ZnO (film, 1.2e+14 carriers per cm³, p-type, N-doped, Zn3N2 oxidized at 600 C, Hall) | measured | hole mobility 3.5 cm²/(V s)
ZnAs2 (300 K) | measured | hole mobility 10 cm²/(V s)
PbTe (1.5e+18 carriers per cm³, p-type, Ag-doped 4.65e-4 at.%, Hall, 300 K) | measured | hole mobility 300 cm²/(V s)
Ag2Se (β, 292 K) | measured | hole mobility 505 cm²/(V s)
ZnO (film, 1e+18 carriers per cm³, p-type, Sb-doped, MBE on n-Si (100)) | measured | hole mobility 22 cm²/(V s)
In0.53Ga0.47As (1e+17 carriers per cm³, p-type, carriers is acceptor doping, 300 K) | measured | hole mobility 300 cm²/(V s)
GaN (P63mc, wurtzite, 300 K) | measured | hole mobility 30 cm²/(V s)
CdSb | measured | hole mobility 300 cm²/(V s)
GaAs (film, C-doped p+, 1e18-1e20 cm-3, plasma-assisted epitaxy on GaAs, Hall) | measured | hole mobility 110 cm²/(V s)
Sb2Te3 (film, 1.4e+19 carriers per cm³, p-type, (00l)-oriented film, in the basal plane, 298 K) | measured | hole mobility 348 cm²/(V s)
GaN (film, 1.8e+17 carriers per cm³, p-type, Mg-doped, grown by PAMBE) | measured | hole mobility 24 cm²/(V s)
Cu1.8Se (film, 2e+21 carriers per cm³, p-type, Hall) | measured | hole mobility 10 cm²/(V s)
GaAs (F-43m, 1e+19 carriers per cm³, zincblende, approximate, doping about 1e19 cm-3, 300 K) | measured | hole mobility 50 cm²/(V s)
GaP (F-43m, 1e+18 carriers per cm³, zincblende, low impurity and defect content) | measured | hole mobility 50 cm²/(V s)
HgI2 (α, tetragonal) | measured | hole mobility 4 cm²/(V s)
Si (low-doping limit, approximate, 298 K) | measured | hole mobility 495 cm²/(V s)
ZnSiAs2 (I-42d, 4e+14 carriers per cm³, chalcopyrite, p-type, undoped, 298 K) | measured | hole mobility 50 cm²/(V s)
GaN (film, p-type, Mg-doped, MOCVD on sapphire, Hall, 298 K) | measured | hole mobility 10 cm²/(V s)
FeO (nonstoichiometric Fe1-xO, 1273 K) | measured | hole mobility 0.14 cm²/(V s)
AlSb (F-43m, 1e+17 carriers per cm³, zincblende, approximate, doping about 1e17 cm-3, 300 K) | measured | hole mobility 375 cm²/(V s)
Si (intrinsic, low-doping limit, 298 K) | measured | hole mobility 495 cm²/(V s)
MgO (Fm-3m, NaCl structure, 1673 K) | measured | hole mobility 4 cm²/(V s)
Si (approximate, carrier density below about 1E16 per cm3, 298 K) | measured | hole mobility 475 cm²/(V s)
Ge (relatively pure material, 300 K) | measured | hole mobility 1900 cm²/(V s)
InAs (approximate value, 298 K) | measured | hole mobility 200 cm²/(V s)
InP (zincblende, 300 K) | measured | hole mobility 100 cm²/(V s)
BP (F-43m, zincblende, 300 K) | measured | hole mobility 500 cm²/(V s)
GaSb | measured | hole mobility 900 cm²/(V s)
In2Te3 (ZnS type) | measured | hole mobility 17 cm²/(V s)
BP (p-doped, approximate value, 300 K) | measured | hole mobility 500 cm²/(V s)
Ge (273 K) | measured | hole mobility 2100 cm²/(V s)
CuGaSe2 (298 K) | measured | hole mobility 20 cm²/(V s)